- Pt (mean over range, 273 to 373 K): heat capacity (measured) 26 J/(mol K)